Experimental results

Measurements on Ti3FeCoNiSb3 (half-Heusler, lattice part, electronic part subtracted by Wiedemann-Franz law, 300 K) yield a thermal conductivity of 5.05 W/(m K). Measurements on Cr yield a thermal conductivity of 89.6 W/(m K). Measurements on YBa2Cu3O7 (90 K superconducting crystals, normal state above Tc, in the basal plane) yield a thermal conductivity of 8 W/(m K). By experiment, one obtains for Ge0.99Mn0.01Te (1.2e+21 carriers per cm³, lattice part, broad maximum between 70 and 100 K, 70 to 100 K) a thermal conductivity of 4 W/(m K). By experiment, one obtains for TiO2 (P42/mnm, rutile, in the basal plane, 273 K) a thermal conductivity of 9 W/(m K). By experiment, one obtains for Si3N4 (ceramic, high-conductivity grade, 373 K) a thermal conductivity of 80 W/(m K). By experiment, one obtains for Pt (fcc, 293 K) a thermal conductivity of 69.3 W/(m K). Measurements on Rh (600 K) yield a thermal conductivity of 135 W/(m K). By experiment, one obtains for S (rhombic) a thermal conductivity of 0.264 W/(m K). By experiment, one obtains for MgO (ceramic, 673 K) a thermal conductivity of 16.3 W/(m K). By experiment, one obtains for C (monolayer, graphene, single layer, exfoliated, on SiO2 substrate, in the basal plane) a thermal conductivity of 579 W/(m K). By experiment, one obtains for CrN (293 K) a thermal conductivity of 11.9 W/(m K). By experiment, one obtains for Al6Si2O13 (ceramic, dense, fine-grained, typical value, 1273 K) a thermal conductivity of 4 W/(m K). Measurements on CoSi (thermoelectric material) yield a thermal conductivity of 19 W/(m K). Measurements on Fe (Im-3m, 500 K) yield a thermal conductivity of 61.5 W/(m K). By experiment, one obtains for YB66 (YB66 type, 300 K) a thermal conductivity of 2 W/(m K). Measurements on TiO2 (P42/mnm, rutile, mean of a and c axis directions) yield a thermal conductivity of 8 W/(m K). Measurements on CaO (ceramic, pore-free) yield a thermal conductivity of 13.9 W/(m K). By experiment, one obtains for CaF2 (Fm-3m, fluorite, undoped, 300 K) a thermal conductivity of 9.7 W/(m K). Measurements on TiC (ceramic, 773 K) yield a thermal conductivity of 36 W/(m K). By experiment, one obtains for Yb0.1Co4Sb12 (2e+20 carriers per cm³, filled skutterudite, nominal filling, 7.6% void occupancy found) a thermal conductivity of 3.97 W/(m K). Measurements on Al2O3 (film, 1373 K) yield a thermal conductivity of 5.86 W/(m K). By experiment, one obtains for CoSi2 (ceramic, 350 K) a thermal conductivity of 51 W/(m K). By experiment, one obtains for CaO (ceramic, corrected to zero porosity, 1273 K) a thermal conductivity of 7.792 W/(m K). By experiment, one obtains for Y3Al5O12 (201 K) a thermal conductivity of 17.6 W/(m K). By experiment, one obtains for Y2SiO5 (C2/c, monoclinic C) a thermal conductivity of 4.4 W/(m K). Measurements on SiC (ceramic, high-resistivity insulating ceramic, 298 K) yield a thermal conductivity of 272 W/(m K). By experiment, one obtains for Fe (99.9+ purity, 298 K) a thermal conductivity of 72 W/(m K). Measurements on P (film, phosphorene (black phosphorus), suspended films thicker than 15 nm, approximate, along armchair) yield a thermal conductivity of 20 W/(m K). Measurements on Cu (RRR=100, 80 K) yield a thermal conductivity of 529.3 W/(m K). Measurements on Cu (ultra-pure, 77 K) yield a thermal conductivity of 570 W/(m K). By experiment, one obtains for Bi0.87Sb0.13 (film, n-type) a thermal conductivity of 3.1 W/(m K).